Measured properties

[measured] InZr3 (Pm-3m, L1_2): unit cell = a = 4.46 Å
[measured] Al6N4O3 (12H): unit cell = c = 33.276 Å
[measured] LiNaSO4 (α (bcc anion arrangement), 829 K): unit cell = a = 5.75 Å
[measured] Co64V15Si10Al11 (I4/mmm, powder, D0_22, 298 K): unit cell = a = 3.806 Å, c = 6.341 Å
[measured] BiOI (P4/nmm, tetragonal): unit cell = a = 3.984 Å, c = 9.128 Å
[measured] CaFe3Si2O8(OH) (ilvaite, orthorhombic): unit cell = a = 8.8 Å, b = 13.019 Å, c = 5.852 Å
[measured] Zn3(AsO4)2(H2O)8 (koettigite, natural crystal, some Co and Ni for Zn): unit cell = b = 13.34 Å
[measured] NaBH4 (rock-salt, 298 K): unit cell = a = 6.163 Å
[measured] UNi2 (P63/mmc, C14): unit cell = a = 4.966 Å, c = 8.252 Å
[measured] VC (Fm-3m): unit cell = a = 4.163 Å
[measured] NbCr2 (P63/mmc, MgZn2 type (C14)): unit cell = a = 4.93 Å, c = 8.07 Å
[measured] LiEr(SO4)2 (P42/mnm, powder, β): unit cell = a = 7.573 Å, c = 5.472 Å
[measured] ZnLu2S4 (olivine type): unit cell = b = 7.685 Å
[measured] CaBi4Ti4O15 (ceramic, orthorhombic A21am, 298 K): unit cell = a = 5.431 Å, b = 5.412 Å, c = 40.73 Å
[measured] NiSb (P63/mmc, breithauptite, niccolite type, 298 K): unit cell = a = 3.942 Å, c = 5.155 Å
[measured] PaF4: unit cell = a = 12.86 Å, b = 10.88 Å, c = 8.54 Å